Values from experiment

| compound | reflectance [%], measured |
|---|---|
| Ag (film, at 480 nm, opaque metal layer) | 95 |